| composition | core-level binding energy [eV], measured |
|---|---|
| Ni(OH)2 (film, 2p1/2, in passive film on Ni superalloy, for Ni) | 873.7 |
| Cu2O (powder, O 1s, for O, 300 K) | 530.3 |
| Tm (3p3/2, for Tm) | 1884.5 |
| BN (hexagonal, 1s, laser-ablation product containing flakes, for B) | 190.2 |
| LaFeO3 (powder, perovskite, 2p3/2, C 1s at 284.8 eV, for Fe, 298 K) | 710.8 |
| Pt (4d5/2, for Pt) | 314.5 |
| HB (hydrogen boride sheets, B 1s, B-H bonding site, pristine sheets, for B) | 188.87 |
| CsPbBr3 (film, cubic perovskite, 3d5/2, for Br) | 68.4 |
| NaBiO3 (4f7/2, Bi5+ component; sample also shows Bi3+, for Bi) | 160.6 |
| SnO2 (3d5/2, for Sn) | 486 |
| KBr (3d5/2, for Br) | 68.7 |
| Ca (2s, relative to Fermi level, for Ca) | 438.5 |
| CuCo2S4 (carrollite, 2p3/2, for Co) | 779 |
| W (4d3/2, for W) | 255.2 |
| Pt (5s, for Pt) | 102 |
| Er (5p1/2, for Er) | 31.4 |
| Se (3s, from valence band top, for Se) | 229.6 |
| SiO2 (amorphous, film, 2p, calibrated to carbon line, for Si) | 103.3 |
| NiSiO3 (2p3/2, for Ni) | 856.9 |
| BaTi0.96Fe0.04O3 (P4mm, ceramic, tetragonal perovskite, 3d, higher-energy peak of doublet, for Ba) | 794.54 |
| TiO2 (Ti 2p3/2, for Ti) | 458.7 |
| Zn (2s, relative to vacuum level (work function added), for Zn) | 1200.5 |
| Ga (3d, unresolved doublet, for Ga) | 18.7 |
| Cd (3p1/2, for Cd) | 652.6 |